Experiment gives SiO2 (α cristobalite, 298 K) a formation enthalpy of -908.35 kJ/mol.
Experiment gives SnCl2 (298 K) a formation enthalpy of -349.4 kJ/mol.
Experiments find that Mg3Al10SiO20 (sapphirine, 298 K) has a formation enthalpy of -11106 kJ/mol.
Experiment gives CsH (cubic) a formation enthalpy of -50 kJ/mol.
Experiment gives CoS0.89 (298 K) a formation enthalpy of -95 kJ/mol.
Experiment gives YH2 (cubic, 298 K) a formation enthalpy of -221.8 kJ/mol.
Experiment gives Tb2(SeO4)3(H2O)8 (298.15 K) a formation enthalpy of -5426.1 kJ/mol.
Experiments find that HfB2 has a formation enthalpy of -326.4 kJ/mol.
Experiments find that MnS (298 K) has a formation enthalpy of -206.91 kJ/mol.
Experiment gives SnI2 (298 K) a formation enthalpy of -143.5 kJ/mol.
Experiments find that VO2 (298 K) has a formation enthalpy of -738 kJ/mol.
Experiments find that Mg3Ca(CO3)4 (huntite, 298 K) has a formation enthalpy of -4548 kJ/mol.
Experiments find that Ca(OH)2 (portlandite, 298.15 K) has a formation enthalpy of -985.2 kJ/mol.
Experiment gives NH4NO2 (solid, 298 K) a formation enthalpy of -264 kJ/mol.
Experiment gives CdBr2(NH3) a formation enthalpy of -440 kJ/mol.
Experiment gives KCN (298 K) a formation enthalpy of -114 kJ/mol.
Experiment gives DyCl3 (298 K) a formation enthalpy of -933.7 kJ/mol.
Experiments find that LaCl3 (298 K) has a formation enthalpy of -1071.4 kJ/mol.
Experiment gives As (yellow, relative to grey As, 298 K) a formation enthalpy of 15 kJ/mol.
Experiments find that TbO2 (Fm-3m, fluorite) has a formation enthalpy of -972 kJ/mol.
Experiments find that MgS has a formation enthalpy of -333 kJ/mol.
Experiments find that Cs2S2O5 (298 K) has a formation enthalpy of -1521 kJ/mol.
Experiment gives AlCu2 (γ) a formation enthalpy of -68.9 kJ/mol.
Experiments find that CsCl (298 K) has a formation enthalpy of -447 kJ/mol.